{"formula": "Cu31S16 (djurleite, orthorhombic cell)", "source": "experimental", "unit cell": "a = 15.71 Å, b = 13.56 Å, c = 26.92 Å"}
{"formula": "Pb7.00Fe2.33Sb12.44S28 (jamesonite, monoclinic solid solution)", "source": "experimental", "unit cell": "a = 15.78 Å, b = 18.92 Å, c = 4.02 Å"}
{"formula": "NaSb (monoclinic)", "source": "experimental", "unit cell": "a = 6.8 Å, b = 6.34 Å, c = 12.48 Å"}
{"formula": "NaLa(MoO4)2 (I41/a, H0_4 type)", "source": "experimental", "unit cell": "a = 5.34 Å, c = 11.72 Å"}
{"formula": "KNaO (P4/nmm, anti-PbFCl)", "source": "experimental", "unit cell": "a = 4 Å, c = 6.21 Å"}
{"formula": "Ru (close-packed hexagonal)", "source": "experimental", "unit cell": "a = 2.71 Å, c = 4.28 Å"}
{"formula": "Cd(OH)2 (P-3m1, brucite type)", "source": "experimental", "unit cell": "a = 3.5 Å"}
{"formula": "RbClO4 (BaSO4 type)", "source": "experimental", "unit cell": "a = 9.27 Å, b = 5.81 Å, c = 7.53 Å"}
{"formula": "FeMn4(OH)11 (hexagonal)", "source": "experimental", "unit cell": "a = 3.21 Å, c = 23.7 Å"}
{"formula": "Mn2O3 (γ, tetragonal defect spinel)", "source": "experimental", "unit cell": "a = 8.1 Å"}
{"formula": "RbDyO2 (R-3m, α-NaFeO2 type)", "source": "experimental", "unit cell": "a = 3.48 Å, c = 19.4 Å"}
{"formula": "Co1.8Fe0.4Ti0.8O4 (Fd-3m, spinel)", "source": "experimental", "unit cell": "a = 8.44 Å"}